Values from experiment

Q: What Curie temperature has been measured for Nd0.47Sr0.53MnO3 (film, paramagnetic to ferromagnetic, inflection of M-T at 0.05 T; antiferromagnetic at lower temperature)?
A: 230 K.

Task: give the experimental result for La0.88Sr0.12MnO3 (approximate value).
Answer: Curie temperature 170 K

Q: What Curie temperature has been measured for Zr0.6Nb0.4Fe2?
A: 230 K.

Task: give the experimental result for NdOs4Sb12 (filled skutterudite).
Answer: Curie temperature 0.9 K

Q: What Curie temperature has been measured for Mn3O4?
A: 45 K.

Task: give the experimental result for La0.7Sr0.2Ca0.05Li0.05Mn0.95V0.05O3.
Answer: Curie temperature 266 K

Q: What Curie temperature has been measured for URu1.2Re0.8Si2 (I4/mmm, ThCr2Si2 type, approximate)?
A: 30 K.

Task: give the experimental result for ErFe10Si2 (I4/mmm, ThMn12 type).
Answer: Curie temperature 550 K

Task: give the experimental result for Ba2Zn2Fe12O22 (R-3m, Y-type hexaferrite).
Answer: Curie temperature 400 K

Q: What Curie temperature has been measured for Ni75Al12Fe13 (Pm-3m, powder, L1_2 (γ'), ball-milled then reordered by annealing)?
A: 725 K.

Q: What Curie temperature has been measured for Ni40Co60 (fcc)?
A: 1145 K.

Q: What Curie temperature has been measured for Fe72Pt28 (approximate)?
A: 371 K.

Q: What Curie temperature has been measured for Ni49.8Mn28.5Ga21.7?
A: 368 K.

Q: What Curie temperature has been measured for La0.875Sr0.125MnO3?
A: 180 K.

Task: give the experimental result for MnFe2O3F (Fd-3m, spinel).
Answer: Curie temperature 692 K

Task: give the experimental result for MgFe2O4 (Fd-3m, ceramic, spinel, quenched from 1570 K).
Answer: Curie temperature 564 K

Q: What Curie temperature has been measured for La0.67Pb0.33Mn0.97Co0.03O3?
A: 345 K.

Q: What Curie temperature has been measured for Ca2MnReO6 (perovskite)?
A: 110 K.

Q: What Curie temperature has been measured for Ba2FeMoO6 (powder)?
A: 345 K.

Task: give the experimental result for Rh2Mn1.12Sb0.88 (tetragonally distorted L2_1 Heusler).
Answer: Curie temperature 348 K

Q: What Curie temperature has been measured for Ga0.85Fe1.15O3?
A: 308 K.

Q: What Curie temperature has been measured for Sr1.9Eu0.1FeMoO6 (Fm-3m, cubic double perovskite, 18.78% Fe/Mo antisite defects)?
A: 408 K.

Task: give the experimental result for Ni.
Answer: Curie temperature 624 K

Q: What Curie temperature has been measured for MnAs (first-order transition with structural change)?
A: 318 K.

Task: give the experimental result for YEu1.85Yb0.15Al1.2Fe3.8O12 (Ia-3d, film, garnet, LPE film, nominal composition).
Answer: Curie temperature 402 K

Q: What Curie temperature has been measured for Fe2F5(H2O)2 (ferrimagnetic ordering, printed as T_N)?
A: 48 K.

Task: give the experimental result for YFe10.2V1.8 (I4/mmm, ThMn12 type).
Answer: Curie temperature 556 K

Task: give the experimental result for Tb0.95Y0.05Co3B2 (read from a figure).
Answer: Curie temperature 28.5 K

Task: give the experimental result for Ni2MnGa0.88Cu0.12 (martensite, martensite phase, coincides with martensitic transition near 337 K).
Answer: Curie temperature 340 K

Task: give the experimental result for La0.7Sr0.25Na0.05Mn0.8Cu0.2O3 (rhombohedral).
Answer: Curie temperature 167 K

Task: give the experimental result for La0.7Sr0.3MnO3 (perovskite).
Answer: Curie temperature 370 K

Task: give the experimental result for NdZn2 (Imma, KHg2 type).
Answer: Curie temperature 24 K